| formula | resistivity [μΩ cm], measured |
|---|---|
| Hg (solid, residual resistivity subtracted, 200 K) | 18 |
| Ir (electrical conductivity, 300 K) | 5.3 |
| Tb (P63/mmc, hcp, in the basal plane, 300 K) | 119 |
| UN (298 K) | 200 |
| Au0.558Pd0.442 (70 wt% Au, 350 K) | 19 |
| NiSi2 (film, approximate value, silicide formed by reaction at 750 C) | 50 |
| Hf (iodide hafnium with 0.7% Zr, 873 K) | 106 |
| Nb (Im-3m, bcc, 291 K) | 15 |
| WC (P-6m2, 298 K) | 17 |
| W (3400 K) | 108 |
| In (residual resistivity subtracted, 295 K) | 8.8 |
| Be (hexagonal, in the basal plane, 273 K) | 3.1 |